Experimental results

## TiZn2
Experimental results
unit cell: a = 5.074 Å, c = 8.227 Å

## Cu1.80Fe0.05S ((FCC)2, nominal composition, coexisting with (FCC)1 phase, 423 K)
Experimental results
unit cell: a = 5.654 Å

## ThN
Experimental results
unit cell: a = 5.158 Å

## H(H2O)SbO3 (Im-3, cubic)
Experimental results
unit cell: a = 9.497 Å

## Ti0.84Al0.08Ga0.08 (α (hcp), annealed at 1270 C for 3 h)
Experimental results
unit cell: a = 2.912 Å, c = 4.662 Å

## BeAl2O4 (chrysoberyl, Pmcn setting)
Experimental results
unit cell: a = 5.48 Å

## PbAl3(PO4)(SO4)(OH)6 (hinsdalite, rhombohedral)
Experimental results
unit cell: a = 7.029 Å, c = 16.789 Å

## Eu5Sn3S12 (Pm21b setting)
Experimental results
unit cell: a = 3.924 Å, b = 11.509 Å, c = 20.219 Å